As measured, LaCo2B2 (I4/mmm, 298 K) is found to have a unit cell of a = 3.617 Å.